Researchers measured W (fibre) and found that its thermal conductivity is 168 W/(m K).

When NaAlSi3O8 (albite) is measured, the thermal conductivity is 2.2 W/(m K).

Researchers measured CaO (ceramic, 5-10% porosity, 1273 K) and found that its thermal conductivity is 7 W/(m K).

Researchers measured Hg (solid, along a, 227.7 K) and found that its thermal conductivity is 25.9 W/(m K).

Researchers measured Al23O27N5 (ceramic, spinel-type ALON, 573 K) and found that its thermal conductivity is 7.98 W/(m K).

Researchers measured CaO (ceramic, corrected to zero porosity, 1273 K) and found that its thermal conductivity is 7.792 W/(m K).

When TiO2 (ceramic, 773 K) is measured, the thermal conductivity is 4.5 W/(m K).

Researchers measured Pt (pure, 1273.15 K) and found that its thermal conductivity is 89.551 W/(m K).

When FeTiO3 (ilmenite, 293 K) is measured, the thermal conductivity is 2.38 W/(m K).

Researchers measured Al6Si2O13 (mullite, single crystal or low-porosity sintered, 373 K) and found that its thermal conductivity is 6.28 W/(m K).

When Al2O3 (ceramic, 96% purity) is measured, the thermal conductivity is 24.7 W/(m K).

Researchers measured TiB2 (300 K) and found that its thermal conductivity is 64.4 W/(m K).

Researchers measured Bi2Te2.7Se0.3 (polycrystal, n-type, Bridgman-annealed fiber core, (001) oriented, 298 K) and found that its thermal conductivity is 1.01 W/(m K).

When Al2O3 (ceramic, 373 K) is measured, the thermal conductivity is 30.3 W/(m K).

Researchers measured AlN (340 ppm oxygen, 300 K) and found that its thermal conductivity is 285 W/(m K).

When Al2O3 (corundum, 673 K) is measured, the thermal conductivity is 12.561 W/(m K).

When Si3N4 (ceramic, hot isostatically pressed, 99 to 100% dense, 298 K) is measured, the thermal conductivity is 22 W/(m K).

When GdVO4 (I41/amd, zircon, undoped, along c, 300 K) is measured, the thermal conductivity is 12.3 W/(m K).

Researchers measured Al2O3 (R-3c, ceramic, corundum, sintered, density 3.8-3.9 g/cm3) and found that its thermal conductivity is 19.7 W/(m K).

Researchers measured Fe (Im-3m, polycrystal, bcc, high-purity vacuum-melted iron, 293 K) and found that its thermal conductivity is 83.7 W/(m K).

When Al6Si2O13 (mullite, 0% porosity, 673 K) is measured, the thermal conductivity is 4.6 W/(m K).

Researchers measured Zr (373 K) and found that its thermal conductivity is 19.8 W/(m K).

Researchers measured SiC (ceramic, alpha, sintered, 873 K) and found that its thermal conductivity is 49.4 W/(m K).

Researchers measured VN (Fm-3m, B1) and found that its thermal conductivity is 11.3 W/(m K).

When Mg2Al4Si5O18 (ceramic, cordierite, commercial sintered ceramic, 1073 K) is measured, the thermal conductivity is 2.7 W/(m K).

Researchers measured KF (298 K) and found that its thermal conductivity is 7.11 W/(m K).

Researchers measured AgCl (300 K) and found that its thermal conductivity is 0.79 W/(m K).

Researchers measured PbCu0.01Se (polycrystal, face-centred cubic, lattice part, 300 K) and found that its thermal conductivity is 1.32 W/(m K).

When Bi2Te3 (lattice part, bulk) is measured, the thermal conductivity is 1.03 W/(m K).

When AlN (ceramic, sintered with 9% Y2O3-CaO-La2O3-CeO2-SiO2 additive, 98% dense) is measured, the thermal conductivity is 92 W/(m K).

Researchers measured MoSi2 and found that its thermal conductivity is 58.9 W/(m K).

Researchers measured Zr0.5Hf0.5Ni0.8Pd0.2Sn0.99Sb0.01 (F-43m, half-Heusler, n-type, total, 298 K) and found that its thermal conductivity is 4.5 W/(m K).